Laboratory data

I2 (given as specific gravity, 293 K) | experimental | density 4.93 g/cm³
LaBr3 (Ce-doped) | experimental | density 5.1 g/cm³
Lu (hcp) | experimental | density 9.835 g/cm³
PtS2 (300 K) | experimental | density 7.85 g/cm³
PbS (Fm-3m, cubic) | experimental | density 7.5 g/cm³
Zn (298 K) | experimental | density 7.112 g/cm³
Ag4P2O7 (280.7 K) | experimental | density 5.306 g/cm³
NiTe (P63/mmc, powder, NiAs type, X-ray density) | experimental | density 8.37 g/cm³
NiAs (P63/mmc, hexagonal) | experimental | density 7.72 g/cm³
Si(CNS)4 (orthorhombic, 293 K) | experimental | density 1.409 g/cm³
Ni2FeS4 (Fd-3m, violarite, calculated from cell constant and ideal composition) | experimental | density 4.79 g/cm³
Ca(UO2)2Si6O15(H2O)5 (haiweeite) | experimental | density 3.35 g/cm³
Ge (diamond structure) | experimental | density 5.4 g/cm³
SiC (beta, whisker) | experimental | density 3.15 g/cm³
MgO (Fm-3m, periclase, approximate, natural mineral) | experimental | density 3.56 g/cm³
Pd3Pb2Te2 (pašavaite, orthorhombic, calculated from X-ray cell) | experimental | density 10.18 g/cm³